Laboratory data

| compound | Curie-Weiss temperature [K], experimental |
|---|---|
| CeAl2 (Fd-3m, MgCu2 type) | -33 |
| Tm2Co3Si5 | -4.1 |
| Ge0.92Mn0.08Te (polycrystal, 1.5e+21 carriers per cm³, rhombohedrally distorted NaCl) | 45 |
| CoCr0.4Ga0.6 (quenched) | 445 |
| Na8Al6Si6O24 (sodalite, sodium electrosodalite, Na-loaded) | -168 |
| Na3CoZr(PO4)3 (R-3, powder, Nasicon type) | -10 |
| Gd3Ga5O12 (garnet) | -2.3 |
| Ba2MnWO6 (Fm-3m, double perovskite) | -64 |